Cr2O3 (Fd-3m, γ, spinel) by measurement -> unit cell a = 8.36 Å
Zr3Yb4O12 (R-3, high-temperature form, rhombohedral, hexagonal axes, random cations) by measurement -> unit cell a = 9.68 Å, c = 8.96 Å